Reported measurements

## KCl (298 K)
Experimental results
heat capacity: 51.46 J/(mol K)

## K (273 K)
Experimental results
heat capacity: 29 J/(mol K)